Laboratory data

Q: What bond length has been measured for KCoO2 (P4/nmm, for Co-O)?
A: 1.91 Å.

Task: give the experimental result for Y3Al5O12 (Ia-3d, garnet, tetrahedral site, for Al-O).
Answer: bond length 1.761 Å

Q: What bond length has been measured for Ce (Fm-3m, fcc, for Ce-Ce, 93 K)?
A: 3.4 Å.

Task: give the experimental result for MnI2 (CdX2 type (layered), for Mn-I).
Answer: bond length 2.92 Å

Task: give the experimental result for CsBi0.6La0.4Nb2O7 (Pmc21, powder, shortest distance, mixed Bi/La site, for Bi-O, 298 K).
Answer: bond length 2.307 Å

Q: What bond length has been measured for Zn0.98Ga0.07Cr1.92Se4 (Fd-3m, spinel, tetrahedral site, mixed Zn/Ga, for Zn-Se)?
A: 2.4425 Å.

Task: give the experimental result for Na2Zn3(Re6Se8(CN)6)2(H2O)24 (mean distance, for C-N).
Answer: bond length 1.16 Å

Task: give the experimental result for KMg3(Si3Al)O10F2 (1M mica, mean over O and F, octahedral M1 site, for Mg-O).
Answer: bond length 2.056 Å